Reported measurements

In the laboratory, BaCl2 shows a heat capacity of 78.03 J/(mol K).